- Ca2Nb2O7 (at 632.8 nm, monoclinic, middle principal value): refractive index (lab-measured) 2.16
- KMgCl3(H2O)6 (at 589 nm, greatest principal value): refractive index (lab-measured) 1.4937
- CaAl2(CO3)2(OH)4(H2O)3 (P-1, at 589 nm, alumohydrocalcite, least principal value): refractive index (lab-measured) 1.502
- MgSO4(H2O)3 (Pbca, at 589 nm, least principal value): refractive index (lab-measured) 1.495
- Cu (at 395 nm, bulk metal): refractive index (lab-measured) 1.17
- Mg4.2Fe2.8Si8O22(OH)2 (at 589 nm, cummingtonite, monoclinic, least principal value): refractive index (lab-measured) 1.64
- (UO3)2(V2O5)3(H2O)15 (at 589 nm, greatest principal value): refractive index (lab-measured) 2.057
- PbTe (high-frequency optical limit): refractive index (lab-measured) 5.63
- InSb (at 4300 nm): refractive index (lab-measured) 3.99
- Na2Fe2Al(PO4)3 (at 589 nm, middle principal value): refractive index (lab-measured) 1.691
- CaSi4Al2O12(H2O)6 (at 589 nm, chabazite, greatest principal value): refractive index (lab-measured) 1.48
- BaMn2FeO(Si2O7)(OH) (at 589 nm, orthoericssonite, natural, Sweden, least principal value): refractive index (lab-measured) 1.807
- Si3N4 (amorphous, at 827 nm): refractive index (lab-measured) 2.008
- W (at 413.3 nm): refractive index (lab-measured) 3.35
- Ba4.23Na1.77Nb9.77Ti0.23O30 (along c, 298 K): refractive index (lab-measured) 2.2
- Na2Cu(CO3)2(H2O)3 (at 589 nm, chalconatronite, middle principal value): refractive index (lab-measured) 1.53
- Ba2TiO4 (at 589 nm, greatest principal value): refractive index (lab-measured) 1.954
- GaAs (photonic waveguide material): refractive index (lab-measured) 3.4
- BaSO4 (listed as ordinary, least principal value): refractive index (lab-measured) 1.631
- PbTiO3 (at 488 nm, in the basal plane, 298 K): refractive index (lab-measured) 2.793
- CuO (C2/c, tenorite, red light, middle principal value): refractive index (lab-measured) 2.63
- Ca2Fe(PO4)2(H2O)4 (P-1, at 589 nm, anapaite, least principal value): refractive index (lab-measured) 1.602
- FePO4(H2O)2 (Pbca, at 589 nm, strengite, middle principal value): refractive index (lab-measured) 1.719
- SrF2 (film, at 600 nm, electron-beam evaporated): refractive index (lab-measured) 1.46
- Al2O3 (R-3c, at 116686 nm, sapphire, in the basal plane): refractive index (lab-measured) 3.0982
- CaCl2(H2O)6 (at 589 nm, in the basal plane): refractive index (lab-measured) 1.5504
- MnMgSi2O6 (P21/c, at 589 nm, kanoite, natural, Mn1.02Mg0.88Fe0.10, greatest principal value): refractive index (lab-measured) 1.728
- CdS (at 1150 nm, hexagonal 6mm, along c): refractive index (lab-measured) 2.336
- Ca6Al2(SO4)3(OH)12(H2O)26 (at 589 nm, ettringite, synthetic, in the basal plane): refractive index (lab-measured) 1.464
- HgS (at 671 nm, vermilion, artificial pigment, in the basal plane): refractive index (lab-measured) 2.81
- CdSe (long-wavelength electronic limit n_inf, extrapolated, in the basal plane): refractive index (lab-measured) 2.448
- Sm(BrO3)3(H2O)9 (at 589 nm, hexagonal, along c): refractive index (lab-measured) 1.551